[measured] ZrSiO4 (zircon, red light, along c): refractive index = 1.97
[measured] InAs (zincblende, 298 K): refractive index = 3.5
[measured] FeSO4(H2O) (at 589 nm, szomolnokite, greatest principal value): refractive index = 1.663
[measured] SrS2O6(H2O)4 (at 656 nm, hexagonal, relative to air, along c): refractive index = 1.5232
[measured] SiO2 (P6222, at 589 nm, β-quartz, in the basal plane): refractive index = 1.5329
[measured] Al2Si2O5(OH)4(H2O)2 (at 589 nm, halloysite): refractive index = 1.49
[measured] UO3(H2O)2 (at 589 nm, schoepite, least principal value): refractive index = 1.69
[measured] SiO2 (at 650 nm, alpha-quartz, in the basal plane, 298 K): refractive index = 1.542
[measured] SiO2 (at 589 nm, quartz, natural): refractive index = 1.55
[measured] CdTe (at 5000 nm): refractive index = 2.6
[measured] NiCl2(H2O)6 (at 589 nm, least principal value, 298 K): refractive index = 1.535
[measured] Ca2Nb2O7 (at 632.8 nm, middle principal value): refractive index = 2.16
[measured] Pt (at 404 nm): refractive index = 1.44
[measured] NaK3FeCl6 (at 589 nm, rinneite, single listed index): refractive index = 1.589
[measured] Li (at 122.8 nm): refractive index = 0.726
[measured] BaTiO3 (tetragonal perovskite, in the basal plane): refractive index = 2.484
[measured] NiSi (film, at 12398 nm, polycrystalline film): refractive index = 5.343
[measured] CaMg0.75Al0.5Si1.75O6 (at 589 nm, clinopyroxene, least principal value): refractive index = 1.676
[measured] NaAlSi3O8 (at 589 nm, albite, mineral, up to 10% anorthite, middle principal value): refractive index = 1.53
[measured] NH4ClO4 (at 589 nm, orthorhombic, least principal value): refractive index = 1.4818
[measured] ZnS (P63mc, wurtzite): refractive index = 2.378
[measured] KNbO3 (at 514.5 nm, orthorhombic, along b, 298 K): refractive index = 2.3941
[measured] SrTiO3 (at 643.847 nm): refractive index = 2.3837
[measured] Sr5(PO4)3F (average index): refractive index = 1.63
[measured] MnAl2O4 (Fd-3m, at 589 nm, spinel): refractive index = 1.8
[measured] AgI (at 589 nm): refractive index = 2.1816
[measured] Si (film, evaporated film): refractive index = 3.5
[measured] In2O3 (film, at 1000 nm, Sn-doped (ITO)): refractive index = 1.2
[measured] Al2SiO5 (at 589 nm, andalusite, least principal value): refractive index = 1.63
[measured] Ca5(PO4)2SiO4 (at 589 nm, middle principal value): refractive index = 1.636
[measured] MgCl2(H2O)6 (C2/m, at 589 nm, bischofite, greatest principal value, 298 K): refractive index = 1.528
[measured] CaSiO3 (at 589 nm, monoclinic Ca3Si3O9, least principal value): refractive index = 1.61